When Gd2Fe23B3 (I-43d) is measured, the Curie temperature is 689 K.
Researchers measured Y2Fe17C3 and found that its Curie temperature is 660 K.
When Ni49Mn30Ga21 (Fm-3m, L2_1, austenite) is measured, the Curie temperature is 368 K.
Researchers measured PtMnGa and found that its Curie temperature is 220 K.
Researchers measured Sm0.58Sr0.42MnO3 and found that its Curie temperature is 130 K.
When U3As4 is measured, the Curie temperature is 198 K.
When MgFe2O4 is measured, the Curie temperature is 710 K.
When Mg1.6Fe1.1Sb0.3O4 is measured, the Curie temperature is 370 K.
When Y3Fe4.3In0.7O12 is measured, the Curie temperature is 377 K.
When UCoGe is measured, the Curie temperature is 2.55 K.
When Fe3N (ϵ) is measured, the Curie temperature is 567 K.
Researchers measured Ca3Cu3(PO4)4 (3D ordering of ferrimagnetic chains with net moment) and found that its Curie temperature is 0.8 K.
When Er (antiferromagnetic above this, up to 84 K) is measured, the Curie temperature is 19.6 K.
When Pd0.9895Co0.0105 is measured, the Curie temperature is 44 K.
When Sc3In (approximate value) is measured, the Curie temperature is 5 K.
Researchers measured Ni49.5Fe14.5Mn4.0Ga26.0Co6 and found that its Curie temperature is 420 K.
When LaFe11.6Si1.4 is measured, the Curie temperature is 195 K.
Researchers measured DyRh1.1Sn3.6 and found that its Curie temperature is 2.1 K.
When La0.79Ca0.21MnO3 (slightly oxygen-deficient (O3-y), metal-insulator transition specimen) is measured, the Curie temperature is 192.6 K.
When Li0.5Fe2.44Ga0.06O4 is measured, the Curie temperature is 850 K.
When YFe0.8Al0.2O3 (weak ferromagnet (canted antiferromagnet)) is measured, the Curie temperature is 496 K.
When CrGeTe3 (R-3, bilayer) is measured, the Curie temperature is 30 K.
When La0.7Ca0.1Sr0.2MnO3 is measured, the Curie temperature is 343 K.
When La0.53Ca0.47MnO3 is measured, the Curie temperature is 260 K.
Researchers measured Co2VO4 (spinel) and found that its Curie temperature is 158 K.
When Na5V3F14 (powder) is measured, the Curie temperature is 21.2 K.
When Mn0.25Mg0.75Fe2O4 (polycrystal) is measured, the Curie temperature is 643 K.
When Er (hexagonal, conical ferromagnetic to complex helical antiferromagnetic) is measured, the Curie temperature is 20 K.
When CePdSb (P63/mmc, CaIn2 type) is measured, the Curie temperature is 17 K.
Researchers measured Rh1.2Ni0.8MnSn (Fm-3m, L2_1 Heusler) and found that its Curie temperature is 337 K.
When CeMn2Ge2 is measured, the Curie temperature is 316 K.
Researchers measured MnNiSi and found that its Curie temperature is 616 K.